Experimental results

| composition | density [g/cm³], experimental |
|---|---|
| GaN | 6.1 |
| Al(UO2)3(PO4)2O(OH)(H2O)7 (P21/c, upalite, calculated from X-ray cell) | 3.9 |
| MgAl2(PO4)2(OH)2 (lazulite) | 3 |
| MgO (Irtran 5) | 3.6 |